Experimental results

composition & method & refractive index \\
\hline
Co(NO3)2(H2O)6 (at 589 nm, least principal value) & experiment & 1.38 \\
Al2O3 (at 66138 nm, sapphire, along c) & experiment & 3.5856 \\
Hg2OCl (at 589 nm, terlinguaite, least principal value) & experiment & 2.35 \\
BP (at 500 nm, 298 K) & experiment & 3.251 \\
BiFeO3 (film, at 600 nm, polycrystalline film, graded-index model, 298 K) & experiment & 3.22 \\
As2S3 (amorphous, at 1550 nm) & experiment & 2.45 \\
Fe6(OH)5(H2O)6(PO4)4 (C2/c, at 589 nm, beraunite, least principal value) & experiment & 1.775 \\
MgB6O10(H2O)5 (Pbca, at 589 nm, aksaite, greatest principal value) & experiment & 1.526 \\
Na3AsO4(H2O)12 (at 535 nm, along c) & experiment & 1.4704 \\
GaAs (at 600 nm) & experiment & 3.866 \\
KH2PO4 (at 200 nm, along c) & experiment & 1.563 \\
TiO2 (I41/amd, at 589 nm, anatase, along c) & experiment & 2.49 \\
KCr(SO4)2(H2O)12 (at 589 nm, alum, 298 K) & experiment & 1.481 \\
TiO2 (P42/mnm, at 550 nm, rutile, mean refractive index) & experiment & 2.8 \\
HgSe (film, at 5000 nm, heavily n-type evaporated film, constant from 5 um to longer wavelengths) & experiment & 2.4 \\
Ca6(Al12Si18O60)(H2O)36 (at 589 nm, cowlesite, natural, original occurrences, greatest principal value) & experiment & 1.517 \\
Pb3Si2O7 (at 589 nm, barysilite, along c) & experiment & 2.05 \\
Sb2O5 (at 589 nm) & experiment & 2 \\
Pt(NH3)2Cl2(OOH)2 (least principal value) & experiment & 1.69 \\
PbSeO4 (at 589 nm, kerstenite, least principal value) & experiment & 1.96 \\
Zn2SiO4 (willemite, natural mineral) & experiment & 1.691 \\
Pb3O4 (at 670.8 nm, along c) & experiment & 2.44 \\
PbCrO4 (at 589 nm, crocoite) & experiment & 2.36 \\
HgS (at 10600 nm, along c, 293 K) & experiment & 2.85 \\